[experimental] TeO2 (amorphous, film, pure tellurite glass, UV optical absorption): optical gap = 3.79 eV
[experimental] AgInSe2 (film, chalcopyrite, direct allowed, evaporated at 573 K substrate, 14 nm crystallites, optical absorption): optical gap = 1.24 eV
[experimental] Si (amorphous, film, a-Si:H, hydrogenated, n-type, phosphorus-doped, 13 MHz glow discharge): optical gap = 1.77 eV
[experimental] EuSe (optical absorption threshold, 298 K): optical gap = 1.78 eV
[experimental] BiSeI (light polarised E perpendicular to c): optical gap = 1.32 eV
[experimental] Si0.776C0.224 (amorphous, film, hydrogenated a-SiC:H, glow discharge, deposited at 300 C, Tauc plot): optical gap = 1.85 eV
[experimental] NaNO2 (293 K): optical gap = 3.14 eV
[experimental] ZnO (P63mc, film, wurtzite, direct, transmittance spectrum fit): optical gap = 3.26 eV
[experimental] ZnO (film, Al-doped, sputtered from ZnO + 1 wt% Al2O3 target, 0.05% F2 in gas, Tauc plot): optical gap = 3.63 eV
[experimental] ZnO (film, direct, pulsed laser deposited, annealed at 473 K, Tauc plot): optical gap = 3.3 eV
[experimental] ZnO (film, Al-doped (AZO), 1 layer, about 60-68 nm thick, optical absorption edge): optical gap = 3.3 eV
[experimental] Si3N4 (amorphous, optical absorption): optical gap = 4.5 eV
[experimental] Ta2O5 (film, annealed, spectroscopic ellipsometry): optical gap = 4.3 eV
[experimental] ZnS (F-43m, film, zincblende, RF sputtered, 2 h deposition, optical transmission): optical gap = 3.48 eV
[experimental] CdSe: optical gap = 1.84 eV
[experimental] ZrO2 (approximate): optical gap = 5.7 eV